Measured properties

Task: give the experimental result for RbCuCl3 (powder, β, Pcan setting, 295 K).
Answer: unit cell a = 11.929 Å, b = 6.971 Å, c = 6.164 Å

Task: give the experimental result for CaI2(H2O)6.
Answer: unit cell a = 8.4 Å, c = 4.26 Å